Experimental results

| formula | linear thermal expansion coefficient [10⁻⁶/K], measured |
|---|---|
| Cu (fcc, 300 to 1000 K) | 20 |
| Cu (annealed) | 16.1 |
| Ni (film, electrodeposited, sulfamate bath, 293 to 1273 K) | 17 |
| Pu (α, along c, 294 to 377 K) | 29 |
| Al2O3 (sapphire, (1-102) sapphire substrate, 293 to 673 K) | 7.7 |
| Mg2SiO4 (wadsleyite (β), along b, 300 K) | 5.6 |
| BaPrCo1.5Fe0.5O6 (double perovskite, oxygen-deficient (O6-delta), wide-range average, may include chemical expansion, 293 to 1073 K) | 26 |
| CsBr | 47.2 |